Laboratory data

AgBr (for Ag, 541 to 673 K) | measured | diffusion prefactor D0 100 cm²/s
Cu (fcc, self-diffusion, for Cu) | measured | diffusion prefactor D0 0.16 cm²/s
Ni (for H, 285 to 627 K) | measured | diffusion prefactor D0 0.0048 cm²/s
AgCl (for Fe, 505 to 722 K) | measured | diffusion prefactor D0 15.1 cm²/s
Ti (polycrystal, β, high-activation-energy term of two-exponential fit, for Ni, 1203 to 1923 K) | measured | diffusion prefactor D0 20 cm²/s
Bi2O3 (powder, in air, for Bi, 993 to 1053 K) | measured | diffusion prefactor D0 0.45 cm²/s
Mo (for Cr, 1273 to 1423 K) | measured | diffusion prefactor D0 1.88 cm²/s
Nb0.9Ta0.1 (chemical interdiffusion, for Nb, 2273 to 2653 K) | measured | diffusion prefactor D0 0.011 cm²/s
Ti (polycrystal, β, for Mo, 1173 to 1373 K) | measured | diffusion prefactor D0 0.000282 cm²/s
Fe (fcc, for Fe) | measured | diffusion prefactor D0 0.65 cm²/s
Hf (P63/mmc, α (hcp), for C) | measured | diffusion prefactor D0 74 cm²/s
Si (intrinsic, inert ambient, for P) | measured | diffusion prefactor D0 0.6 cm²/s